Experimental results

ZnS (direct gap E0) | measured | pressure slope of the gap 57 meV/GPa
ZnTe (direct edge, linear term of quadratic fit up to 11.9 GPa, absorption, 298 K) | measured | pressure slope of the gap 104 meV/GPa
CdS (hexagonal, absorption edge shift, optical absorption edge) | measured | pressure slope of the gap 45 meV/GPa
GaN (P63mc, wurtzite, direct gap, from free-exciton emission, linear term of quadratic fit, photoluminescence, 10 K) | measured | pressure slope of the gap 39 meV/GPa